Experiments find that SiO2 (Fd-3m, high cristobalite) has a melting point of 2000 K.